By experiment, one obtains for Zn (298 K) a heat capacity of 25.287 J/(mol K).
Measurements on S (crystal II, 298.15 K) yield a heat capacity of 22.69 J/(mol K).